| Compound | Band gap (eV) |
|---|---|
| Al₂La | 0 |
| LaRhO₃ | 1.6 |